Measured properties

[measured] P (white, enthalpy of atomization at 298 K, 298 K): cohesive energy = 314.6 kJ/mol
[measured] Mo (heat of vaporisation at absolute zero): cohesive energy = 650 kJ/mol
[measured] Rh (enthalpy of atomisation at 298 K, 298.15 K): cohesive energy = 556.9 kJ/mol
[measured] YP: cohesive energy = 1051 kJ/mol
[measured] As (standard enthalpy of atomization): cohesive energy = 302 kJ/mol
[measured] Te (standard enthalpy of atomization at 25 C, most stable form, 298 K): cohesive energy = 199 kJ/mol
[measured] CuSe: cohesive energy = 603 kJ/mol
[measured] In (standard enthalpy of atomisation): cohesive energy = 243 kJ/mol
[measured] Ca (enthalpy of atomization): cohesive energy = 178 kJ/mol
[measured] FeCl3 (atomisation enthalpy at 298 K, 298.15 K): cohesive energy = 1180.8 kJ/mol
[measured] Ho (sublimation enthalpy): cohesive energy = 300 kJ/mol
[measured] Na2Cr2O7 (enthalpy of atomisation at 298.15 K, 298.15 K): cohesive energy = 4730.6 kJ/mol
[measured] Sn (atomisation enthalpy): cohesive energy = 302 kJ/mol
[measured] Na2O (atomization energy of the solid, per formula unit): cohesive energy = 881 kJ/mol
[measured] Zn: cohesive energy = 130.2 kJ/mol
[measured] Pb (298 K): cohesive energy = 195 kJ/mol
[measured] Pb (standard enthalpy of atomization at 298 K, 298 K): cohesive energy = 195 kJ/mol
[measured] C (standard atomisation enthalpy): cohesive energy = 715 kJ/mol
[measured] Tc (enthalpy of atomisation): cohesive energy = 656.9 kJ/mol
[measured] Sn (grey, diamond, atomisation enthalpy at 298 K, 298 K): cohesive energy = 303.5 kJ/mol
[measured] Au (heat of sublimation): cohesive energy = 366.1 kJ/mol
[measured] P4O6 (enthalpy of atomisation at 298.15 K, 298.15 K): cohesive energy = 4393.7 kJ/mol
[measured] Cs (sublimation enthalpy): cohesive energy = 79.9 kJ/mol
[measured] Am (sublimation enthalpy at 298.15 K, not 0 K, 298.15 K): cohesive energy = 283.8 kJ/mol
[measured] Ta (enthalpy of atomization to monatomic gas at 298 K, 298 K): cohesive energy = 786.1 kJ/mol
[measured] Sc (standard atomisation enthalpy): cohesive energy = 378 kJ/mol
[measured] Ne (solid, 0 K): cohesive energy = 1.92 kJ/mol
[measured] Ta (atomisation enthalpy at 298 K, 298 K): cohesive energy = 782 kJ/mol
[measured] Cu: cohesive energy = 336.39 kJ/mol
[measured] Ir (enthalpy of atomization at 298 K, 298 K): cohesive energy = 665 kJ/mol
[measured] Mg (P63/mmc, hcp, sublimation enthalpy): cohesive energy = 148 kJ/mol
[measured] Pd (fcc): cohesive energy = 376 kJ/mol